## CaCO3 (R-3c, at 589.3 nm, calcite, relative to air, along c, 298 K)
Experimental results
refractive index: 1.4864

## LiI (Eu-doped)
Experimental results
refractive index: 1.955

## Si3N4 (amorphous, film, 59.8 nm film in double-layer coating)
Experimental results
refractive index: 2

## CaAl2Si6O16(H2O)4 (at 589 nm, yugawaralite, middle principal value)
Experimental results
refractive index: 1.497

## NaPO3 (amorphous, at 546.1 nm)
Experimental results
refractive index: 1.48

## Be(OH)2 (P21, at 589 nm, clinobehoite, middle principal value)
Experimental results
refractive index: 1.544

## Mn9(SiO4)4(OH)2 (at 589 nm, greatest principal value)
Experimental results
refractive index: 1.789

## CaAl2Si2O8 (anorthite, approximate, mean index)
Experimental results
refractive index: 1.58

## W (film, at 550 nm, layer in multilayer stack)
Experimental results
refractive index: 3.83

## (NH4)2MgH2(PO4)2(H2O)4 (at 589 nm, schertelite, greatest principal value)
Experimental results
refractive index: 1.523

## HIO3 (P212121, at 589 nm, biaxial crystal)
Experimental results
refractive index: 1.95

## Cu2(OH)(AsO4) (at 589 nm, olivenite, middle principal value)
Experimental results
refractive index: 1.81

## MgF2 (polycrystal, at 3000 nm, Irtran 1)
Experimental results
refractive index: 1.364

## Bi12SiO20 (at 633 nm)
Experimental results
refractive index: 2.54

## CdCl2(H2O)2.5 (monoclinic, anisotropic crystal)
Experimental results
refractive index: 1.6513

## KH2PO4 (along c)
Experimental results
refractive index: 1.46

## MnBe(PO4)(OH) (P21/c, at 589 nm, väyrynenite, middle principal value)
Experimental results
refractive index: 1.662

## As38.7Se61.3 (amorphous, at 5000 nm)
Experimental results
refractive index: 2.79

## ThSiO4 (P21/c, at 589 nm, huttonite, synthetic, greatest principal value)
Experimental results
refractive index: 1.93

## AlN (P63mc, at 413 nm, wurtzite, at 3 eV)
Experimental results
refractive index: 2.15

## Ca1.65Na0.35Al1.65Si1.35O7 (P-421m, at 589 nm, melilite, in the basal plane)
Experimental results
refractive index: 1.639

## Be4Si2O7(OH)2 (at 589 nm, bertrandite, least principal value)
Experimental results
refractive index: 1.591

## NaCl (rock salt)
Experimental results
refractive index: 1.52

## CuTeO3(H2O)2 (P212121, at 589 nm, teineite, middle principal value)
Experimental results
refractive index: 1.782

## Nb2O5 (film, approximate, at midpoint of transparency range)
Experimental results
refractive index: 2.2

## Pu(NO3)4(H2O)5 (at 589 nm, middle principal value)
Experimental results
refractive index: 1.556

## LiAlSi2O6 (at 589 nm, spodumene, mean of highest and lowest indices)
Experimental results
refractive index: 1.665

## GaAs (near or beyond band gap)
Experimental results
refractive index: 3.5

## KCl (at 58.76 nm)
Experimental results
refractive index: 1.01

## GaAs0.75P0.25 (polycrystal, at 1030 nm, Se- or Te-doped, n~1e18 cm-3, 300 K)
Experimental results
refractive index: 3.35

## Sr(OH)2(H2O)8 (at 589 nm, tetragonal)
Experimental results
refractive index: 1.499

## Na2Fe2Al(PO4)3 (at 589 nm, greatest principal value)
Experimental results
refractive index: 1.696